Q: What activation energy of diffusion has been measured for RbC24 (stage-2 graphite intercalation compound, in-plane diffusion in molten alkali layer, for Rb, in the basal plane)?
A: 63 meV.

Task: give the experimental result for Ti64Co18Fe14H87.4 (Fd-3m, E93, for H, 210 to 290 K).
Answer: activation energy of diffusion 359 meV

Q: What activation energy of diffusion has been measured for TiCr1.9H2.85 (C14, from proton NMR jump rates, T1rho above minimum, for H)?
A: 400 meV.

Q: What activation energy of diffusion has been measured for Ni (dilute concentration, for H)?
A: 409 meV.

Q: What activation energy of diffusion has been measured for TiCr1.8H2.58 (C15, from proton NMR jump rates, T1rho above minimum, for H)?
A: 250 meV.

Q: What activation energy of diffusion has been measured for Li0.3Ni0.333Co0.333Mn0.333O2 (approximate, from Arrhenius fit of Li-ion hopping rate, for Li)?
A: 100 meV.

Task: give the experimental result for Mg2NiH4 (β, for H, 315 to 465 K).
Answer: activation energy of diffusion 454 meV

Q: What activation energy of diffusion has been measured for Ta (Im-3m, bcc, below 200 K, for H)?
A: 40 meV.

Task: give the experimental result for Ti2NiH2 (for H).
Answer: activation energy of diffusion 345 meV

Q: What activation energy of diffusion has been measured for LaNi3.5Al1.5H3.77 (for H)?
A: 510 meV.

Q: What activation energy of diffusion has been measured for TiCr1.9H0.63 (P63/mmc, C14, for H, 180 to 290 K)?
A: 218 meV.

Task: give the experimental result for V (Im-3m, bcc, dilute concentration, for H).
Answer: activation energy of diffusion 45 meV